Measured properties

| formula | Young's modulus [GPa], measured |
|---|---|
| Ni (film, electroformed foil, chloride bath at 55 C) | 211.82 |
| NbN | 493 |